Experimental results

Co(NH3)6Cl2 was studied experimentally, and its density equals 1.5 g/cm³.
As measured, Sc2O3 is found to have a density of 3.9 g/cm³.
As measured, PbO2 (α (columbite)) is found to have a density of 9.8 g/cm³.
As measured, Ca65Al35 (amorphous) is found to have a density of 1.9 g/cm³.
P (yellow, 288 to 293 K) was studied experimentally, and its density equals 1.8 g/cm³.
(NH4)2Se(SO3)2 was studied experimentally, and its density equals 2.2 g/cm³.
KAl3Si3O10(OH)2 (muscovite) was studied experimentally, and its density equals 2.7 g/cm³.
Mn2(OH)3Cl (Pnma, kempite, from X-ray cell) was studied experimentally, and its density equals 3 g/cm³.
As measured, CaMg(CO3)2 (dolomite) is found to have a density of 2.9 g/cm³.
Cu2Cl2(OH)2 (hexagonal) was studied experimentally, and its density equals 3.8 g/cm³.
As measured, KSr2I5 (Eu-doped) is found to have a density of 4.4 g/cm³.
As measured, Pm (293 K) is found to have a density of 7.1 g/cm³.
AlN (ceramic, hot pressed without additives, near theoretical density) was studied experimentally, and its density equals 3.2 g/cm³.
As measured, Mn (Im-3m, δ, bcc (A2), 1407 K) is found to have a density of 6.2 g/cm³.
VO2 (specific gravity) was studied experimentally, and its density equals 4.7 g/cm³.
BN (theoretical density) was studied experimentally, and its density equals 2.3 g/cm³.
MgSO4(H2O)7 (P212121, epsomite, given as specific gravity) was studied experimentally, and its density equals 1.7 g/cm³.
Ag0.9La3SiS7 (hexagonal, X-ray density) was studied experimentally, and its density equals 4.7 g/cm³.
NH4HCO3 (Pccn, teschemacherite) was studied experimentally, and its density equals 1.6 g/cm³.
As measured, TlBiTe2 is found to have a density of 8.1 g/cm³.
As measured, Se (trigonal, solid at the melting point, 490 K) is found to have a density of 4.7 g/cm³.
As measured, Fe2O3 (R-3c, hematite, calculated from unit cell) is found to have a density of 5.3 g/cm³.
As measured, Ti3SiC2 (theoretical (X-ray) density) is found to have a density of 4.5 g/cm³.
As measured, Cu3SnS4 (tetragonal, calculated from X-ray cell) is found to have a density of 4.6 g/cm³.
As measured, LiAlSiO4 (eucryptite, low-temperature hexagonal) is found to have a density of 2.7 g/cm³.
Al2O3 (R-3c, corundum, sapphire, specific gravity) was studied experimentally, and its density equals 4.1 g/cm³.
AlBr3(H2O)6 (298 K) was studied experimentally, and its density equals 2.5 g/cm³.
As measured, Mn2SiO4 (Pnma, olivine, 298 K) is found to have a density of 4.1 g/cm³.
HgSO4 (orthorhombic, 298 K) was studied experimentally, and its density equals 6.5 g/cm³.
As measured, GeAsSe (orthorhombic, calculated from X-ray cell) is found to have a density of 5 g/cm³.
Mg2CO3(OH)2(H2O)3 (artinite, 294.8 K) was studied experimentally, and its density equals 2 g/cm³.
SiO2 (amorphous, quartz amorphised by fast-neutron irradiation) was studied experimentally, and its density equals 2.3 g/cm³.